Experimental results

U (α, along c, 800 K) | experimental | linear thermal expansion coefficient 44 10⁻⁶/K
ZnS (grade ZnS(m)) | experimental | linear thermal expansion coefficient 6.8 10⁻⁶/K
Am (averaged over crystal directions, 500 K) | experimental | linear thermal expansion coefficient 9 10⁻⁶/K
Cu (273 to 373 K) | experimental | linear thermal expansion coefficient 17 10⁻⁶/K
SiO2 (amorphous, quartz glass, transparent quartz glass, 293 to 323 K) | experimental | linear thermal expansion coefficient 0.4 10⁻⁶/K
HfW2O8 (ceramic, cubic, mean across alpha-beta transition, 298 to 873 K) | experimental | linear thermal expansion coefficient -11 10⁻⁶/K
Tl (α, 473 K) | experimental | linear thermal expansion coefficient 30 10⁻⁶/K
Ca (293 K) | experimental | linear thermal expansion coefficient 22 10⁻⁶/K
SiC (ceramic, porosity below 2%, 773 to 1273 K) | experimental | linear thermal expansion coefficient 5.2 10⁻⁶/K
Al2O3 (ceramic, typical insulator ceramic) | experimental | linear thermal expansion coefficient 8 10⁻⁶/K
Ti (α, hcp, 273 to 373 K) | experimental | linear thermal expansion coefficient 9 10⁻⁶/K
AlOOH (boehmite, along a, 300 K) | experimental | linear thermal expansion coefficient 9.7 10⁻⁶/K
Rh (cold worked) | experimental | linear thermal expansion coefficient 8.3 10⁻⁶/K
PbI2 (313 K) | experimental | linear thermal expansion coefficient 34 10⁻⁶/K
NaCl | experimental | linear thermal expansion coefficient 41 10⁻⁶/K
Ho (P63/mmc, α, hcp (A3), in the basal plane, 297 K) | experimental | linear thermal expansion coefficient 7 10⁻⁶/K